By experiment, one obtains for CrP (MnP type) a unit cell of b = 5.36 Å, c = 3.13 Å.
Measurements on SmAuPb (P63/mmc, powder, CaIn2 type) yield a unit cell of a = 4.74 Å, c = 7.58 Å.
Measurements on Sc4C3 (I-43d, cubic, anti-Th3P4 type, metal-rich side, in equilibrium with Sc2C) yield a unit cell of a = 7.21 Å.
By experiment, one obtains for ScBO3 (R-3c, calcite) a unit cell of a = 4.75 Å, c = 15.26 Å.
Measurements on LiMgN (Fm-3m, anti-fluorite, Li and Mg disordered on F sites) yield a unit cell of a = 4.97 Å.
By experiment, one obtains for CuHo3.33Pb1.5Se7 (monoclinic) a unit cell of a = 13.53 Å, b = 4.08 Å, c = 12.56 Å.
By experiment, one obtains for Pb10Si3Se3O24F2 (P63/m, powder, apatite) a unit cell of a = 10.15 Å, c = 7.48 Å.
Measurements on Y2WO6 (monoclinic, Nd2WO6 type, high-temperature form stabilised by about 5 mol% ThO2) yield a unit cell of a = 16.51 Å, b = 11.03 Å, c = 5.36 Å.
By experiment, one obtains for Te (hexagonal A8) a unit cell of a = 4.45 Å, c = 5.91 Å.
By experiment, one obtains for Co9S8 (Fm-3m, D8_9) a unit cell of a = 9.91 Å.
Measurements on YH0.22 (775 K) yield a unit cell of a = 3.68 Å, c = 5.84 Å.
By experiment, one obtains for Al2Mn3(SiO4)3 (Ia-3d, spessartite (garnet, S1_4)) a unit cell of a = 11.6 Å.
Measurements on La(Co0.67Sb0.33)O3 (orthorhombic perovskite) yield a unit cell of a = 5.57 Å, b = 5.57 Å, c = 7.89 Å.
By experiment, one obtains for Sr2La3F(SiO4)3 (P63/m, apatite) a unit cell of a = 9.74 Å, c = 7.23 Å.
Measurements on Pu2O3 (β, hexagonal) yield a unit cell of a = 3.84 Å, c = 5.92 Å.
By experiment, one obtains for UAs a unit cell of a = 5.78 Å.
By experiment, one obtains for ZnS (F-43m, sphalerite, synthetic) a unit cell of a = 5.41 Å.
By experiment, one obtains for Mn0.5Zn0.5Al2O4 (Fd-3m, spinel) a unit cell of a = 8.14 Å.
By experiment, one obtains for Tl (P63/mmc, A3, phase stable below 230 C) a unit cell of a = 3.46 Å, c = 5.52 Å.
By experiment, one obtains for Y0.50Pr0.50Ba2Cu3O7 (polycrystal, oxygen content 7-δ) a unit cell of a = 3.84 Å, b = 3.9 Å, c = 11.69 Å.
By experiment, one obtains for CuKPO4 a unit cell of c = 4.94 Å.
By experiment, one obtains for Tb0.2Gd0.8Al2 a unit cell of a = 7.89 Å.
Measurements on (Cs6Br)2Cs5Ga15Ge9Se48 (tetragonal) yield a unit cell of a = 14.38 Å, c = 27.93 Å.
Measurements on Os2Ge3 (orthorhombic Ru2Ge3 type) yield a unit cell of b = 9.27 Å.
Measurements on CaCO3 (aragonite, Pmcn setting, average of 8 structures) yield a unit cell of a = 4.96 Å, b = 7.97 Å, c = 5.74 Å.
By experiment, one obtains for Ca2SiO4 (α'L, high-temperature polymorph) a unit cell of a = 11.35 Å, c = 6.76 Å.
Measurements on RbCN (rock-salt type (radical centres)) yield a unit cell of a = 6.82 Å.
By experiment, one obtains for Bi4Ti3O12 (orthorhombic B2cb, 298 K) a unit cell of a = 5.45 Å, b = 5.41 Å, c = 32.83 Å.
Measurements on Ti3O5 (high-temperature monoclinic (anosovite-like), 393 K) yield a unit cell of a = 9.82 Å, b = 3.78 Å, c = 9.97 Å.
By experiment, one obtains for La1.4Sr1.6Mn2O7 (bilayer manganite (n = 2)) a unit cell of a = 3.86 Å.
Measurements on FeSe2 (marcasite type (ferroselite), 298 K) yield a unit cell of a = 4.8 Å.
By experiment, one obtains for TbOBr (P4/nmm, PbFCl type) a unit cell of a = 3.89 Å, c = 8.22 Å.